Values from experiment

As measured, Cr (3p3/2, relative to Fermi level, for Cr) is found to have a core-level binding energy of 42.2 eV.

As measured, PbZr0.52Ti0.48O3 (film, 4f5/2, sputtered film surface, nominal target composition, for Pb) is found to have a core-level binding energy of 143.8 eV.

As measured, Pb(OH)2 (4f7/2, for Pb) is found to have a core-level binding energy of 137.95 eV.

As measured, SiO2 (amorphous, film, 2p, Si4+ state, thin film on silicon, for Si) is found to have a core-level binding energy of 104.3 eV.

As measured, BaZrO3 (5p3/2, C1s at 285.0 eV, for Ba) is found to have a core-level binding energy of 13.9 eV.

FeSO4 (S 2p, referenced to C 1s = 285.0 eV, for S) was studied experimentally, and its core-level binding energy equals 169.3 eV.

KCl (2p3/2, for K) was studied experimentally, and its core-level binding energy equals 293 eV.

As measured, Ti2O3 (2p3/2, for Ti) is found to have a core-level binding energy of 456.7 eV.

SiN0.36 (amorphous, film, Si 2p peak maximum, hydrogenated film, referenced to Ar 2p3/2 set at 242 eV, for Si) was studied experimentally, and its core-level binding energy equals 99.6 eV.

As measured, GaN (film, 2p3/2; as-grown surface with C and O, C 1s at 285.6 eV, for Ga) is found to have a core-level binding energy of 1118 eV.

MnO (O 1s, average of database entries, for O) was studied experimentally, and its core-level binding energy equals 529.8 eV.

As measured, Ti3AlC2 (2p, for Ti) is found to have a core-level binding energy of 454.5 eV.

As measured, TiO2 (film, Ti 2p3/2, oxide formed on nc-TiC/a-C(Al) coating annealed in air, for Ti) is found to have a core-level binding energy of 458.6 eV.

As measured, PrH3 (3d5/2, for Pr) is found to have a core-level binding energy of 934.2 eV.

As measured, Au (4f7/2, relative to Fermi level, for Au) is found to have a core-level binding energy of 84.1 eV.

As measured, BaO (film, 1s, for O) is found to have a core-level binding energy of 527.6 eV.

Cr2O3 (Cr 2p3/2, for Cr) was studied experimentally, and its core-level binding energy equals 576.9 eV.

Mo (M2 (3p1/2), for Mo) was studied experimentally, and its core-level binding energy equals 409.7 eV.

As measured, CaCO3 (2s, C1s at 285.0 eV, for Ca) is found to have a core-level binding energy of 439.1 eV.

As measured, (ZrO2)92(Y2O3)7.8(Tb4O7)0.2 (Fm-3m, cubic (c-ZrO2), 1s, higher-energy of two peaks, annealed at 1500 C in H2/Ar, for O) is found to have a core-level binding energy of 531.6 eV.

As measured, Zr2NiH2 (3d5/2, relative to Fermi level, for Zr) is found to have a core-level binding energy of 179.6 eV.

Fe2O3 (α, 3s, for Fe) was studied experimentally, and its core-level binding energy equals 93.4 eV.

As measured, W (4p3/2, for W) is found to have a core-level binding energy of 422 eV.

TiO2 (O 1s, for O) was studied experimentally, and its core-level binding energy equals 529.9 eV.

NiCl2 (2p3/2, C 1s reference assumed 284.0 eV, for Ni) was studied experimentally, and its core-level binding energy equals 855 eV.

As measured, Ta2O5 (amorphous, film, 1s, magnetron sputtered, C 1s at 285.0 eV, for O) is found to have a core-level binding energy of 530.6 eV.

As measured, AlCl3 (2p, for Al) is found to have a core-level binding energy of 74.9 eV.

As measured, TaN (film, 4f5/2, after 40 s Ar+ sputtering, C 1s at 284.8 eV, for Ta) is found to have a core-level binding energy of 24.3 eV.

Cu2O (O 1s, average of database entries, for O) was studied experimentally, and its core-level binding energy equals 530.5 eV.

As measured, Pb(OH)2 (4f7/2, for Pb) is found to have a core-level binding energy of 138.6 eV.

Na2TiF6 (1s, for Na) was studied experimentally, and its core-level binding energy equals 1071.4 eV.

LiF (1s, for F) was studied experimentally, and its core-level binding energy equals 686.3 eV.